Values from experiment

RbTiOPO4 (at 1064 nm, d24) by measurement -> second-harmonic coefficient 4 pm/V
KH2PO4 (at 1064.2 nm, d36, absolute value) by measurement -> second-harmonic coefficient 0.39 pm/V